Values from experiment

Measurements on NaF (Fm-3m, rock salt, 298 K) yield a heat capacity of 11 cal/(mol K).

Measurements on LiI(H2O)2 (mean over temperature range, 277 to 346 K) yield a heat capacity of 33 cal/(mol K).

Measurements on V2O5 (298 K) yield a heat capacity of 31 cal/(mol K).

Measurements on Sm (273 K) yield a heat capacity of 6.5 cal/(mol K).

Measurements on NaAlSi2O6 (C2/c, jadeite, 298 K) yield a heat capacity of 38 cal/(mol K).

Measurements on Er (298 K) yield a heat capacity of 6.7 cal/(mol K).

Measurements on BaUO4 (298 K) yield a heat capacity of 32 cal/(mol K).

By experiment, one obtains for KBF4 (298 K) a heat capacity of 27 cal/(mol K).

Measurements on Nb2C (298 K) yield a heat capacity of 14 cal/(mol K).

By experiment, one obtains for SrSO4 (291 to 324 K) a heat capacity of 25 cal/(mol K).

By experiment, one obtains for NbC0.996 (298.15 K) a heat capacity of 8.8 cal/(mol K).

By experiment, one obtains for AlF3(H2O)3.5 (constant value given for the range, 288 to 326 K) a heat capacity of 50 cal/(mol K).